According to lab measurements, HgS (at 589 nm, cinnabar) has a birefringence of 0.359.
In the laboratory, SiO2 (at 589 nm, tridymite (monoclinic)) shows a birefringence of 0.004.